Reported measurements

Researchers measured HgPb2 (I4/mmm, leadamalgam, 100 g load) and found that its Vickers hardness is 12 kgf/mm².

Researchers measured Pu (polycrystal, cast, 99.5% purity) and found that its Vickers hardness is 270 kgf/mm².

Researchers measured Mo (100 g load, mechanically polished) and found that its Vickers hardness is 278 kgf/mm².

Researchers measured SiO2 ((1010) face, polished face, 500 g load) and found that its Vickers hardness is 1300 kgf/mm².